Experimental results

- Cd (for Pb, along c, 514 to 571 K): diffusion prefactor D0 (measured) 0.06 cm²/s
- Pd (for T): diffusion prefactor D0 (measured) 0.0072 cm²/s
- Ti (polycrystal, β, first of two listed Arrhenius terms, for Cr, 1223 to 1873 K): diffusion prefactor D0 (measured) 0.005 cm²/s
- W (N2 pressure 0-300 torr, for N, 1673 to 2473 K): diffusion prefactor D0 (measured) 0.0024 cm²/s
- Ta (above 273 K, for H): diffusion prefactor D0 (measured) 0.00044 cm²/s
- Fe (α (bcc), impurity diffusion, for N): diffusion prefactor D0 (measured) 0.003 cm²/s
- Co (polycrystal, paramagnetic range, for S, 1423 to 1523 K): diffusion prefactor D0 (measured) 1.3 cm²/s
- MgO (polycrystal, tracer, sintered, pO2 40 torr, for O, 1323 to 1711 K): diffusion prefactor D0 (measured) 4.5e-07 cm²/s
- Si (interstitial diffuser, for Fe, 1373 to 1623 K): diffusion prefactor D0 (measured) 0.0062 cm²/s
- GaAs (anomalous diffusion, for Se, 1273 to 1473 K): diffusion prefactor D0 (measured) 3000 cm²/s
- Ag0.5Au0.5 (for Ag, 903 to 1283 K): diffusion prefactor D0 (measured) 0.19 cm²/s
- GaAs (for S, 700 to 1250 K): diffusion prefactor D0 (measured) 4000 cm²/s
- Si (for Ga): diffusion prefactor D0 (measured) 60 cm²/s
- Si (for O, along [111], 1573 K): diffusion prefactor D0 (measured) 0.21 cm²/s
- FeO (polycrystal, for Fe, 970 to 1270 K): diffusion prefactor D0 (measured) 0.014 cm²/s
- Fe0.73Ni0.247V0.023 (for Fe, 1273 to 1473 K): diffusion prefactor D0 (measured) 0.035 cm²/s
- W (for C): diffusion prefactor D0 (measured) 0.31 cm²/s
- Al2O3 (R-3c, sapphire, for O, 1773 to 2053 K): diffusion prefactor D0 (measured) 1900 cm²/s
- Si (for In): diffusion prefactor D0 (measured) 16 cm²/s
- Si (for K, 1103 to 1373 K): diffusion prefactor D0 (measured) 0.0011 cm²/s
- CaF2 (Fm-3m, fluorite, intrinsic, for Ca): diffusion prefactor D0 (measured) 130 cm²/s
- Nb (polycrystal, for U, 2073 to 2273 K): diffusion prefactor D0 (measured) 6.5e-06 cm²/s
- Si (for B): diffusion prefactor D0 (measured) 11.5 cm²/s
- Ge (for O, 1073 to 1173 K): diffusion prefactor D0 (measured) 0.4 cm²/s